HfF4 (monoclinic, sublimes at 970 C) by measurement -> melting point 1025 °C
Cu2CoSnS4 by measurement -> melting point 909 °C